{"formula": "C (Fd-3m, film, diamond, boron-doped homoepitaxial film, Hall, 298 K)", "source": "experimental", "hole mobility [cm²/(V s)]": 470}
{"formula": "Hg0.8Cd0.2Te (2e+15 carriers per cm³, p-type, carriers is net acceptor density NA-ND, 77 K)", "source": "experimental", "hole mobility [cm²/(V s)]": 600}
{"formula": "FeSi2 (β, p-type, Cr- or Al-doped, maximum value, Hall, 67 K)", "source": "experimental", "hole mobility [cm²/(V s)]": 1200}
{"formula": "HgTe (5.4e+16 carriers per cm³, two-carrier analysis, electrons also present, Hall, 1.6 K)", "source": "experimental", "hole mobility [cm²/(V s)]": 620}
{"formula": "GaAs (lightly doped, typical value, 300 K)", "source": "experimental", "hole mobility [cm²/(V s)]": 450}
{"formula": "C (purest material, drift, 300 K)", "source": "experimental", "hole mobility [cm²/(V s)]": 2100}
{"formula": "Si (intrinsic (lattice) mobility, drift, 298 K)", "source": "experimental", "hole mobility [cm²/(V s)]": 500}
{"formula": "ZnSe (film, 2.2e+17 carriers per cm³, p-type, N-doped epilayer, Hall, 293 K)", "source": "experimental", "hole mobility [cm²/(V s)]": 36}